Values from experiment

Nd2Si2O7 (type A (tetragonal)) was studied experimentally, and its density equals 5.44 g/cm³.
As measured, Be (P63/mmc, hcp, 298 K) is found to have a density of 1.847 g/cm³.
As measured, Tb (P63/mmc, hcp, 298 K) is found to have a density of 8.229 g/cm³.
Yb (Im-3m, β (bcc), high-temperature phase, stable above 798 C) was studied experimentally, and its density equals 6.54 g/cm³.
Cu3AsS4 (luzonite) was studied experimentally, and its density equals 4.4 g/cm³.
As measured, ZrSe2 (hexagonal) is found to have a density of 5.48 g/cm³.
As measured, InSeCl (R-3m, CdCl2 type, experimental density, not X-ray) is found to have a density of 4.52 g/cm³.
Gd (293 K) was studied experimentally, and its density equals 7.8 g/cm³.
(Mo0.6Ru0.4)82B18 (amorphous, metallic glass, before irradiation) was studied experimentally, and its density equals 10.37 g/cm³.
NaHSO4 (triclinic) was studied experimentally, and its density equals 2.435 g/cm³.
As measured, K3MoF6 (Fm-3m, (NH4)3FeF6 type) is found to have a density of 3.23 g/cm³.
As measured, AgI (miersite) is found to have a density of 5.64 g/cm³.
As measured, Na2CrO4 (orthorhombic, 298 K) is found to have a density of 2.72 g/cm³.
LiAlSi2O6(H2O) (P1, bikitaite, calculated from X-ray cell) was studied experimentally, and its density equals 2.28 g/cm³.
As measured, GdSi2 (α) is found to have a density of 6.43 g/cm³.
As measured, As2S3 (orpiment, 298 K) is found to have a density of 3.43 g/cm³.